Values from experiment

Researchers measured Nd2Zr2O7 (ceramic, pyrochlore, approximate value, 1073 K) and found that its thermal conductivity is 1.2 W/(m K).
When Ge0.86Sn0.14 (film, CVD-grown layer) is measured, the thermal conductivity is 4 W/(m K).
Researchers measured PbS (purest samples, 300 K) and found that its thermal conductivity is 2.5 W/(m K).
When Zr0.5Hf0.5NiSn (F-43m, MgAgAs type, approximate value, 298 K) is measured, the thermal conductivity is 4.5 W/(m K).
Researchers measured Ga (along c, 173.2 K) and found that its thermal conductivity is 16 W/(m K).
When MgAl2O4 (spinel, 300 K) is measured, the thermal conductivity is 15 W/(m K).
Researchers measured Al (99.4+% purity, 293 K) and found that its thermal conductivity is 222 W/(m K).
Researchers measured Cu (metallurgical copper, 300 K) and found that its thermal conductivity is 390 W/(m K).